[experimental] URe2 (orthorhombic, low-temperature form, below 180 C): unit cell = a = 5.6 Å, b = 9.178 Å, c = 8.463 Å
[experimental] RbAgO (I4/mmm): unit cell = a = 10.025 Å, c = 5.67 Å